Experimental results

According to lab measurements, V3B4 has a density of 5.46 g/cm³.
According to lab measurements, SiO2 (P41212, keatite) has a density of 2.502 g/cm³.
In the laboratory, Na4P2O6(H2O)10 (monoclinic) shows a density of 1.832 g/cm³.
According to lab measurements, Ga3Ni3Zn (Ia-3d, Ga4Ni3 type) has a density of 8.01 g/cm³.
According to lab measurements, BaNiFe6O11 (R-3m, Y-type hexagonal ferrite) has a density of 5.38 g/cm³.
In the laboratory, Cu0.7Zn0.3 (70/30 brass) shows a density of 8.5 g/cm³.
According to lab measurements, Zn(IO3)2 (288 to 298 K) has a density of 4.98 g/cm³.
According to lab measurements, Ba2In2Si3O10S (orthorhombic, calculated from X-ray cell) has a density of 4.837 g/cm³.
According to lab measurements, ZnS (wurtzite) has a density of 4.03 g/cm³.
In the laboratory, Ge (293 K) shows a density of 5.322 g/cm³.
According to lab measurements, Cs3BP2 (monoclinic, X-ray density) has a density of 3.548 g/cm³.
In the laboratory, CrO3 shows a density of 2.74 g/cm³.